Values from experiment

- CuFeS2 (I-42d, chalcopyrite, from specific gravity): density (experimental) 4.2 g/cm³
- Ba2Si3O8 (given as specific gravity): density (experimental) 3.93 g/cm³